Fe2TiO5 (Cmcm, pseudobrookite, specific gravity of natural mineral) | experimental | density 4.39 g/cm³
CuO (tenorite, natural mineral, specific gravity) | experimental | density 6.5 g/cm³
MgB2O4(H2O)3 (pinnoite) | experimental | density 2.29 g/cm³
Ca12Al14O33 | experimental | density 2.69 g/cm³